Laboratory data

Task: give the experimental result for NbO2 (low-temperature phase (distorted rutile), along a, Hall, 300 K).
Answer: electron mobility 0.4 cm²/(V s)

Task: give the experimental result for In2O3 (film, 2e+20 carriers per cm³, Ce and H co-doped, 100 nm film, reactive plasma deposition).
Answer: electron mobility 141 cm²/(V s)

Task: give the experimental result for ZnO (film, 1.4e+21 carriers per cm³, Al-doped, 2 wt%, vacuum annealed at 500 C).
Answer: electron mobility 16.5 cm²/(V s)

Task: give the experimental result for GaAs (F-43m, zinc blende, 300 K).
Answer: electron mobility 9000 cm²/(V s)

Q: What electron mobility has been measured for SiC (P63mc, 4H, along c)?
A: 1150 cm²/(V s).

Task: give the experimental result for ZnO (P63mc, 3.6e+13 carriers per cm³, wurtzite, hydrothermally grown bulk crystal, Hall, 298 K).
Answer: electron mobility 200 cm²/(V s)

Task: give the experimental result for FeSi2 (film, β, maximum, MBE-grown film, 65 K).
Answer: electron mobility 3800 cm²/(V s)

Task: give the experimental result for Cd3As2 (amorphous, film, 7.6e+17 carriers per cm³, Hall, 300 K).
Answer: electron mobility 190 cm²/(V s)

Task: give the experimental result for CoSbS (1e+20 carriers per cm³, 2 at% Te added, n-type, 298 K).
Answer: electron mobility 15.3 cm²/(V s)

Task: give the experimental result for GaP (guide value for pure material, 298 K).
Answer: electron mobility 230 cm²/(V s)

Task: give the experimental result for CdSe (hexagonal, 6mm, undoped, 300 K).
Answer: electron mobility 800 cm²/(V s)

Task: give the experimental result for ZnSnN2 (amorphous, film, 6.5e+18 carriers per cm³, n-type, annealed at 400 °C, X-ray amorphous, nanocrystalline, Hall).
Answer: electron mobility 2.96 cm²/(V s)

Q: What electron mobility has been measured for CuInSe2 (300 K)?
A: 320 cm²/(V s).

Task: give the experimental result for GaN (film, 2e+17 carriers per cm³, undoped MOCVD layer on sapphire, Hall, 300 K).
Answer: electron mobility 80 cm²/(V s)

Q: What electron mobility has been measured for Ga0.39In0.61As0.85P0.15 (film, 2.5e+15 carriers per cm³, n-type, VPE-grown, 77 K)?
A: 19000 cm²/(V s).

Task: give the experimental result for Al (Hall).
Answer: electron mobility 13 cm²/(V s)

Task: give the experimental result for GaAs (film, 4.7e+18 carriers per cm³, n-type, S-doped, as grown, Hall, 77 K).
Answer: electron mobility 1350 cm²/(V s)

Task: give the experimental result for GaP (F-43m, cubic ZnS, heavy-mass electrons, 300 K).
Answer: electron mobility 120 cm²/(V s)

Q: What electron mobility has been measured for GaAs (film, epitaxial layer, peak value versus temperature, Hall, 60 K)?
A: 40000 cm²/(V s).

Q: What electron mobility has been measured for GaSb (film, S-doped n-type, low doped, highest achieved, approximate, 298 K)?
A: 2000 cm²/(V s).

Task: give the experimental result for NbO2 (low-temperature phase (distorted rutile), polaron, along c, drift, 435 K).
Answer: electron mobility 0.22 cm²/(V s)

Q: What electron mobility has been measured for GaN (film, hetero-epitaxial film, 298 K)?
A: 1200 cm²/(V s).

Q: What electron mobility has been measured for ZnSe (zincblende, drift, 300 K)?
A: 600 cm²/(V s).

Q: What electron mobility has been measured for Ge (highest experimental value, Hall, 300 K)?
A: 3600 cm²/(V s).

Q: What electron mobility has been measured for Ge (n-type, 1.0 ohm cm, 300 K)?
A: 3500 cm²/(V s).

Task: give the experimental result for SiC (F-43m, film, 3C, highest value, epilayer on Si(100), Hall, 298 K).
Answer: electron mobility 400 cm²/(V s)

Task: give the experimental result for CdIn2S4 (4.6e+16 carriers per cm³, grown with S excess, Hall, 125 K).
Answer: electron mobility 56 cm²/(V s)

Task: give the experimental result for In2O3 (film, 2.1e+20 carriers per cm³, sputtered on unheated polyester).
Answer: electron mobility 29 cm²/(V s)

Q: What electron mobility has been measured for Si (Fd-3m, 1e+14 carriers per cm³, diamond, n-type, Hall)?
A: 1600 cm²/(V s).

Task: give the experimental result for InAs (very lightly doped limit, 300 K).
Answer: electron mobility 33000 cm²/(V s)

Task: give the experimental result for InSb (F-43m, 77 K).
Answer: electron mobility 1200000 cm²/(V s)

Q: What electron mobility has been measured for In2O3 (film, Mo-doped, resistivity 4e-4 ohm cm)?
A: 149 cm²/(V s).